HgTe (F-43m, zincblende) | measured | pressure derivative of the bulk modulus 3.8
MnTe2 (Pa-3, pyrite) | measured | pressure derivative of the bulk modulus 12
TiO2 (P42/mnm, rutile) | measured | pressure derivative of the bulk modulus 6.84
CaO | measured | pressure derivative of the bulk modulus 5.2